Laboratory data

Task: give the experimental result for AgCl (analysed with Debye-Hückel interactions, for Ag).
Answer: Frenkel pair formation energy 1.55 eV

Task: give the experimental result for KNO3 (for K, 403 to 603 K).
Answer: Frenkel pair formation energy 1.04 eV